Measured properties

Researchers measured Ag2S (acanthite, given as specific gravity) and found that its density is 7.3 g/cm³.

Researchers measured ThS (Fm-3m, NaCl type, X-ray density) and found that its density is 9.56 g/cm³.

Researchers measured As4S5 (uzonite) and found that its density is 3.385 g/cm³.

When Sb is measured, the density is 6.671 g/cm³.

Researchers measured ZrO2 (Fm-3m, cubic fluorite) and found that its density is 6.09 g/cm³.

When NaCa2Si3O8(OH) (pectolite, natural, Horokanai, Japan) is measured, the density is 2.86 g/cm³.

Researchers measured Ni (technically pure) and found that its density is 8.8 g/cm³.

Researchers measured Fe3(SO4)4(H2O)14 (P-1, römerite, from unit cell) and found that its density is 2.199 g/cm³.

When TeO2 (tellurite) is measured, the density is 5.9 g/cm³.

When Al (99.7% purity, 4.2 K) is measured, the density is 2.7 g/cm³.

Researchers measured Al2O3 (specific gravity) and found that its density is 4 g/cm³.

Researchers measured Zr2Pd (amorphous, melt-spun metallic glass, nominal composition) and found that its density is 7.85 g/cm³.

When NaAl1.5As0.5(As2O7)2 (triclinic, X-ray density) is measured, the density is 4.03 g/cm³.

Researchers measured Ca2SiO4 (P21/c, larnite (β), measured specific gravity) and found that its density is 3.28 g/cm³.

When NaH (Fm-3m, rock-salt) is measured, the density is 1.4 g/cm³.

When SnO2 (P42/mnm, cassiterite, given as specific gravity) is measured, the density is 6.9 g/cm³.